As measured, KNO3 (I) is found to have a melting point of 610 K.
As measured, BiBr3 is found to have a melting point of 492.2 K.